Reported measurements

formula & method & melting point [°C] \\
\hline
LiNO3 & experiment & 261 \\
Na5P3O10 (incongruent) & experiment & 622 \\
Au0.687Ag0.313 & experiment & 1045 \\
F2O2 (solid) & experiment & -163.4 \\
Pd2Si & experiment & 1398 \\
Sn (99.9% Sn, trace Pb) & experiment & 232 \\
ZrBr4 (triple point) & experiment & 450 \\
Cu2O (cuprite) & experiment & 1235 \\
YC2 & experiment & 2400 \\
Li2B4O7 (tetragonal) & experiment & 917 \\
NiCl2 & experiment & 989 \\
HBr (solid) & experiment & -87.3 \\
Tc & experiment & 2150 \\
BS2 & experiment & 417 \\
CS2 & experiment & -111.7 \\
BaZrO3 & experiment & 2620 \\
Te (γ-Se type) & experiment & 450 \\
PbClF & experiment & 606 \\
Cu (liquidus, 99.94% purity) & experiment & 1083 \\
Ta (bcc) & experiment & 2996 \\
Pb2V2O7 & experiment & 722 \\
CoCl2 & experiment & 724 \\
PtGe & experiment & 1075 \\
CdTe (congruent, maximum melting point) & experiment & 1092 \\
NaPb18SbTe20 (cubic) & experiment & 915 \\
CoSO4(H2O)7 & experiment & 40.7 \\
Pb (at standard atmospheric pressure) & experiment & 327.3 \\
NdS (cubic) & experiment & 2200 \\
K2SiO3 (dry, zero water pressure) & experiment & 976 \\
SO3 (asbestos-like, stable) & experiment & 62.2 \\
V & experiment & 1928 \\
Pt0.908Ru0.092 (5 wt% Ru) & experiment & 1795 \\